Task: give the experimental result for NaClO3 (at 589 nm, 298 K).
Answer: refractive index 1.513

Task: give the experimental result for (NH4)2PtCl4 (middle principal value).
Answer: refractive index 1.706

Q: What refractive index has been measured for Ni (at 443 nm)?
A: 1.63.

Task: give the experimental result for K0.778Na0.222AlSi3O8 (at 589 nm, sanidine, middle principal value).
Answer: refractive index 1.5247

Q: What refractive index has been measured for MgF2 (at 410 nm)?
A: 1.383.

Task: give the experimental result for GaN (P63mc, at 363 nm, wurtzite).
Answer: refractive index 2.85

Task: give the experimental result for KEr(SO4)2(H2O)3.5 (at 589 nm, least principal value).
Answer: refractive index 1.538

Q: What refractive index has been measured for InN (3e+20 carriers per cm³, at 820 nm, heavily doped, 300 K)?
A: 2.93.

Task: give the experimental result for Y3Al5O12 (ceramic, garnet, transparent laser-grade ceramic).
Answer: refractive index 1.82

Q: What refractive index has been measured for ZrSiO4 (at 589 nm, zircon, high zircon, greatest principal value)?
A: 1.984.

Task: give the experimental result for CdS (film, at 600 nm, deposited at 30 C).
Answer: refractive index 2.5

Task: give the experimental result for Na3K6Ti2Al2Si8O26Cl3 (C2/m, at 589 nm, altisite, least principal value).
Answer: refractive index 1.601

Task: give the experimental result for MgCl2(H2O)6 (at 589 nm, bischofite, single value).
Answer: refractive index 1.507

Q: What refractive index has been measured for Al2O3 (R-3c, at 4000 nm, sapphire, in the basal plane, 298 K)?
A: 1.677.

Q: What refractive index has been measured for MgO (film, at 550 nm, substrate at 50 C)?
A: 1.7.

Q: What refractive index has been measured for ZnS (film, visible light)?
A: 2.4.

Q: What refractive index has been measured for BaTiO3 (at 600 nm, in the basal plane)?
A: 2.42.

Task: give the experimental result for NH4H2PO4 (n0, in the basal plane).
Answer: refractive index 1.53

Task: give the experimental result for ZnS (film, at 633 nm, 100 nm thick film).
Answer: refractive index 2.27

Task: give the experimental result for SnO2 (at 535 nm, cassiterite, synthetic crystal, along c).
Answer: refractive index 2.1053

Task: give the experimental result for Be(OH)2 (P212121, at 589 nm, behoite (β), least principal value).
Answer: refractive index 1.533

Q: What refractive index has been measured for BaAl3(PO4)2(OH)5(H2O) (R-3m, at 589 nm, gorceixite, single mean index, uniaxial positive)?
A: 1.625.

Task: give the experimental result for LiNbO3 (at 1152 nm, along c).
Answer: refractive index 2.1506

Task: give the experimental result for K2Mg(SO4)2(H2O)6 (P21/c, at 589 nm, picromerite, least principal value).
Answer: refractive index 1.46